Reported measurements

In the laboratory, Si (double donor, neutral Te0, substitutional, epitaxially doped, for Te) shows a defect level below the conduction band of 0.1987 eV. According to lab measurements, C (diamond, donor, activation energy, for P) has a defect level below the conduction band of 0.6 eV. In the laboratory, Ge (for Ni) shows a defect level below the conduction band of 0.3 eV. According to lab measurements, FeSi2 (ceramic, low-temperature semiconducting phase, donor, Fe0.95Co0.05Si2, heavily doped, for Co) has a defect level below the conduction band of 0.0245 eV. In the laboratory, GaAs (for As vacancy) shows a defect level below the conduction band of 0.045 eV. In the laboratory, Si (substitutional, for Pt) shows a defect level below the conduction band of 0.23 eV. In the laboratory, Si (acceptor (-/0), activation enthalpy, n-type, for Ni) shows a defect level below the conduction band of 0.45 eV. In the laboratory, Si (donor, one of two deep levels, for O) shows a defect level below the conduction band of 0.16 eV. According to lab measurements, Si (for substitutional Pd-interstitial Fe pair) has a defect level below the conduction band of 0.32 eV. According to lab measurements, Sn (gray, α, donor, for Sb) has a defect level below the conduction band of 0.004 eV. According to lab measurements, Si (E centre, B-implanted and 12 MeV electron-irradiated Si-SiO2 structure, for phosphorus-vacancy pair) has a defect level below the conduction band of 0.4 eV. In the laboratory, SiC (6H, electron trap T3, quasi-cubic site, n-type N-doped, DLTS activation energy, tentative assignment, for silicon vacancy-nitrogen complex) shows a defect level below the conduction band of 0.67 eV. In the laboratory, GaP (deep acceptor, V3+/V2+, n-type, for V) shows a defect level below the conduction band of 0.58 eV. In the laboratory, GaAs (electron-irradiated, level depends on charge state, tentative defect assignment, for mixed divacancy (Ga vacancy + As vacancy)) shows a defect level below the conduction band of 0.52 eV. According to lab measurements, CaF2 (2+ ground state, optical photoionization threshold, approximate, for Yb, 298 K) has a defect level below the conduction band of 4 eV. According to lab measurements, Si (donor, singly ionized pair, for Se pair) has a defect level below the conduction band of 0.39 eV. According to lab measurements, Si (acceptor, interstitial Fe, substitutional B, configuration 1, for Fe-B pair) has a defect level below the conduction band of 0.27 eV. According to lab measurements, GaP (donor, for O) has a defect level below the conduction band of 0.897 eV. In the laboratory, Si (acceptor (-/0), CH1BC configuration, DLTS activation energy, for CH complex) shows a defect level below the conduction band of 0.15 eV. In the laboratory, Si (single donor, interstitial Ti, for Ti) shows a defect level below the conduction band of 0.27 eV. In the laboratory, Si (donor, for Au) shows a defect level below the conduction band of 0.85 eV. In the laboratory, Si (electron-irradiated n-type, for divacancy) shows a defect level below the conduction band of 0.39 eV. According to lab measurements, Si (double donor, first ionisation (0/+), approximate, oxygen complex formed near 450 C, for oxygen thermal donor) has a defect level below the conduction band of 0.06 eV. In the laboratory, Ge (acceptor, doubly charged state, for Mn) shows a defect level below the conduction band of 0.37 eV. According to lab measurements, Si (diamond, acceptor, electron-irradiated n-type, for phosphorus-vacancy complex) has a defect level below the conduction band of 0.43 eV. In the laboratory, GaN (acceptor, n-type, 1 MeV electron-irradiated, DLTS activation energy, for N interstitial) shows a defect level below the conduction band of 0.9 eV. According to lab measurements, Si ((100) face, interface defect at as-oxidized Si/SiO2 interface, peak of state distribution, for Pb1 center) has a defect level below the conduction band of 0.42 eV. In the laboratory, GaN (for Ga vacancy) shows a defect level below the conduction band of 0.62 eV. According to lab measurements, Si (acceptor (-/0), interstitial, for Ti) has a defect level below the conduction band of 0.08 eV. In the laboratory, Si (single acceptor, V2(0/-), n-type FZ, He irradiated, for divacancy) shows a defect level below the conduction band of 0.421 eV. According to lab measurements, Si (electron trap in n-type, DLTS activation energy, site not established, for Ir) has a defect level below the conduction band of 0.51 eV. In the laboratory, Ge (donor, ionization energy, for Sb) shows a defect level below the conduction band of 0.0098 eV.